composition	mean surface energy (experimental) [J/m²]
Ag (crystal-vapor surface)	1.14